When HoPd2Si (Pnma, Fe3C type) is measured, the Curie temperature is 3.5 K.
When Gd0.85Y0.15 is measured, the Curie temperature is 268 K.
Researchers measured Gd2Ni7 and found that its Curie temperature is 118 K.
Researchers measured CuRb2Br4(H2O)2 and found that its Curie temperature is 1.9 K.